Reported measurements

Experiments find that NaCrSi2O6 (ureyite) has a unit cell of a = 9.56 Å, b = 8.746 Å, c = 5.27 Å.

Experiments find that Mn0.95Ge0.05Te (P63/mmc, NiAs type, 298 K) has a unit cell of a = 4.153 Å, c = 6.735 Å.

Experiments find that CdTe (zinc-blende) has a unit cell of a = 6.481 Å.

Experiments find that MgY2S4 (α, Yb3S4 type, low-temperature modification) has a unit cell of a = 12.66 Å, b = 12.72 Å, c = 3.76 Å.

Experiment gives Ag2HgI4 (α (high-temperature, disordered sphalerite-like)) a unit cell of a = 6.383 Å.

Experiments find that PbSeO3 (paramolybdomenite) has a unit cell of a = 8.997 Å, b = 8.159 Å, c = 9.032 Å.

Experiment gives Rb2S (Fm-3m, CaF2 type) a unit cell of a = 7.66 Å.

Experiment gives HoBa2Cu3O7 (orthorhombic) a unit cell of a = 3.846 Å, b = 3.881 Å, c = 11.64 Å.